Ba3MgTa2O9 (ceramic, complex perovskite, at 9.9 GHz) by measurement -> static permittivity 25
CaGeO3 (ceramic, at 10 GHz) by measurement -> static permittivity 8.9
Sm2BaCu0.5Zn0.5O5 (ceramic, microwave frequency (GHz)) by measurement -> static permittivity 18
HoFeO3 (real part, at submillimetre wavelengths (100-1000 GHz), near F-mode AFMR, along c, 300 K) by measurement -> static permittivity 26.2
CuCl (F-43m, zincblende, constant strain) by measurement -> static permittivity 8.3
SiO2 (amorphous, very low frequency, 293 K) by measurement -> static permittivity 3.8
PbTiO3 (ceramic, perovskite, poled, along poling axis, constant stress) by measurement -> static permittivity 150
HgO (red form, at 100 kHz, 298 K) by measurement -> static permittivity 12.6
PbMoO4 (at 1.6 kHz, along c, 297.5 K) by measurement -> static permittivity 40.6
Ba3ZnNb0.125Sb1.875O9 (ceramic, at 7.6 GHz) by measurement -> static permittivity 12.5
Al2O3 (R-3c, corundum, at 60 Hz, 298 K) by measurement -> static permittivity 9
PbCrO4 (crocoite, mineral, radio to microwave frequency) by measurement -> static permittivity 9.6